formula, source, microindentation hardness [GPa]
Cu2GeS3 (high-temperature), measured, 4.55
"La5Si3 (load 0.5-0.8 N, 293 K)", measured, 5.95
"BN (F-43m, zincblende (β-BN))", measured, 60
VSi2 (hexagonal), measured, 9.6